Laboratory data

## Ag2S (P21/c, at 580 nm, acanthite)
Lab-measured results
reflectance: 29.9 %

## PbTe (at 594 nm, altaite, natural mineral, polished section)
Lab-measured results
reflectance: 68.8 %

## Pt (at 470 nm, native platinum, cubic)
Lab-measured results
reflectance: 66.4 %

## SnO2 (cassiterite, white light, natural mineral, mean value)
Lab-measured results
reflectance: 12 %